[experimental] CuCl: melting point = 424 °C
[experimental] CrSi (incongruent): melting point = 1480 °C